Table 5. Energy gap of some solids
Material	$E_g$ (eV)
Zn₂NF	2.8
Ba₃Si₆O₁₂N₂	5.25